Experimental results

KPtCl3(NH3)(H2O) (Cmc21, for Pt-N) | measured | bond length 2 Å
RuSe2 (for Ru-Se) | measured | bond length 2.5 Å
NaNO3 (uncorrected for thermal motion, for N-O, 423 K) | measured | bond length 1.2 Å
CrO2 (rutile type, the other two bonds of the octahedron, for Cr-O) | measured | bond length 1.9 Å
Mg2SiO4 (Pnma, forsterite, Mg(1)-O(3) bond, for Mg-O, 803 K) | measured | bond length 2.1 Å
VP (P63/mmc, NiAs type, for V-P) | measured | bond length 2.4 Å
Se (R-3, rhombohedral Se6 (cyclohexaselenium), average within ring, for Se-Se, 293 K) | measured | bond length 2.4 Å
YPO4 (for Y-O) | measured | bond length 2.3 Å